La2Se3 (300 to 800 K) | measured | linear thermal expansion coefficient 11.5 10⁻⁶/K
Ta (mean linear, 273 to 373 K) | measured | linear thermal expansion coefficient 6.57 10⁻⁶/K
InN (P63mc, wurtzite) | measured | linear thermal expansion coefficient 4 10⁻⁶/K
MoBe12 (mean, 80-1200 F, 300 to 922 K) | measured | linear thermal expansion coefficient 14 10⁻⁶/K
Ag (electrodeposit) | measured | linear thermal expansion coefficient 19.68 10⁻⁶/K
LiIO3 (in the basal plane, 298 K) | measured | linear thermal expansion coefficient 28 10⁻⁶/K
(Y2O3)0.08(ZrO2)0.92 (ceramic, 298 to 1273 K) | measured | linear thermal expansion coefficient 10.9 10⁻⁶/K
InN (P63mc, wurtzite, 298 K) | measured | linear thermal expansion coefficient 3.8 10⁻⁶/K
Ba (mean, mostly over 0-100 C) | measured | linear thermal expansion coefficient 19 10⁻⁶/K
BeO (ceramic, mean coefficient up to this temperature, 473 K) | measured | linear thermal expansion coefficient 6 10⁻⁶/K
Sb (in the basal plane, 200 K) | measured | linear thermal expansion coefficient 7.72 10⁻⁶/K
GaN (strain-free bulk HVPE, along a, 300 K) | measured | linear thermal expansion coefficient 4.3 10⁻⁶/K
Al2O3 (ceramic, mean) | measured | linear thermal expansion coefficient 7.7 10⁻⁶/K
SiC (ceramic, 98% SiC with 1-2% Si, 293 to 1273 K) | measured | linear thermal expansion coefficient 4 10⁻⁶/K
U (at STP) | measured | linear thermal expansion coefficient 13.4 10⁻⁶/K
RbBr (Fm-3m, rock-salt, 3.493 K) | measured | linear thermal expansion coefficient -0.0013 10⁻⁶/K
BaSi2 (963 to 1363 K) | measured | linear thermal expansion coefficient 8.6 10⁻⁶/K
UN (Fm-3m, rock-salt) | measured | linear thermal expansion coefficient 9.3 10⁻⁶/K
TiC (film, typical coating value) | measured | linear thermal expansion coefficient 8.3 10⁻⁶/K
Al3Fe (850 K) | measured | linear thermal expansion coefficient 17.6 10⁻⁶/K
CsI (Tl-doped) | measured | linear thermal expansion coefficient 54 10⁻⁶/K
BeO (ceramic, 98% purity, 298 K) | measured | linear thermal expansion coefficient 6.1 10⁻⁶/K
NaCl (polycrystal, approximate mean value) | measured | linear thermal expansion coefficient 40 10⁻⁶/K
Pb (273 to 473 K) | measured | linear thermal expansion coefficient 29.65 10⁻⁶/K